LiYF4 possesses a band gap of approximately 10.3 eV. For Rh3Y, the band gap is zero.